composition	thermal conductivity (lab-measured) [W/(m K)]
Mg (293 K)	154.1